The gap is 0.17 eV for CoSb2 and 0.45 eV for CdSb.